{"formula": "Mo (for W)", "source": "experimental", "activation energy of diffusion [eV]": 4.7701}
{"formula": "Li2SO4 (fcc, for Zn)", "source": "experimental", "activation energy of diffusion [eV]": 0.54}